Experimental results

Experiment gives PbFe0.46Nb0.46Ti0.08O3 (ceramic, perovskite, relative to metallic iron, approximate value, for Fe, 298 K) an isomer shift of 0.4 mm/s.

Experiments find that Li7Sn2 (relative to BaSnO3, 4h site, for Sn, 298 K) has an isomer shift of 2 mm/s.